Measurements on SiC (P63mc, (0001) face, 4H, p-type, annealed 500 C 30 min, with TiW) yield a Schottky barrier for holes of 1.7 eV. Measurements on AlSb (vacuum cleaved, with Au, 300 K) yield a Schottky barrier for holes of 0.53 eV. By experiment, one obtains for Si (p-type, with Al) a Schottky barrier for holes of 0.6 eV. By experiment, one obtains for CdTe (interface Fermi level above valence-band maximum, with Au) a Schottky barrier for holes of 0.68 eV. By experiment, one obtains for InAs ((110) face, p-type, atomically clean surface, with Au, 77 K) a Schottky barrier for holes of 0.47 eV. By experiment, one obtains for Si ((100) face, effective barrier, Al segregated at interface, saturated value at higher Al implant dose, with NiSi) a Schottky barrier for holes of 0.14 eV. By experiment, one obtains for Si (p-type, thin Pd2Si film, detector array, with Pd2Si) a Schottky barrier for holes of 0.34 eV. By experiment, one obtains for CdTe (film, back contact of CdS/CdTe solar cell, CdCl2 annealed, with Mo) a Schottky barrier for holes of 0.51 eV. By experiment, one obtains for Si (with PtSi) a Schottky barrier for holes of 0.24 eV. By experiment, one obtains for SiC (P63mc, 4H, p-type, after 500 C anneal, with Ti0.58W0.42) a Schottky barrier for holes of 1.9 eV. Measurements on GaN (film, 6.9e+17 carriers per cm³, p-type; CVD monolayer graphene contact annealed at 550 C; thermionic field emission fit, with C) yield a Schottky barrier for holes of 1.7 eV. By experiment, one obtains for In0.53Ga0.47As (5e+18 carriers per cm³, effective barrier, as-deposited Pt/Ti contact, Zn-doped p-type, thermionic emission analysis, with Ti) a Schottky barrier for holes of 0.13 eV. Measurements on C (Fd-3m, (001) face, diamond, hydrogen-terminated surface, with In) yield a Schottky barrier for holes of 0.81 eV. Measurements on InP (Fermi level above valence maximum at interface, from Schottky barrier data, with Au) yield a Schottky barrier for holes of 0.77 eV. By experiment, one obtains for Si ((100) face, p-type, (100) silicide, 7-fold coordinated interface, with NiSi2) a Schottky barrier for holes of 0.45 eV.